Table 9. Forbidden gap of some solids
Material	$E_g$ (eV)
cadmium germanium phosphide (CdGeP₂)	1.8
CsBiGeS₄	2.28